Values from experiment

Ti (373 K) | experimental | thermal conductivity 0.21 W/(cm K)
Ta (700 K) | experimental | thermal conductivity 0.59 W/(cm K)
B (polycrystal, β-rhombohedral, recommended value, high purity, 100 K) | experimental | thermal conductivity 1.9 W/(cm K)
KH2PO4 (286.4 K) | experimental | thermal conductivity 0.0148 W/(cm K)
Si (doped, resistivity 0.0020 ohm cm) | experimental | thermal conductivity 1.133 W/(cm K)
HgSe (F-43m, sphalerite, 300 K) | experimental | thermal conductivity 0.017 W/(cm K)
C (Fd-3m, diamond, Type IIa, electrically insulating, 200 K) | experimental | thermal conductivity 43 W/(cm K)
Mo (at least 99.9% pure, 800 K) | experimental | thermal conductivity 1.18 W/(cm K)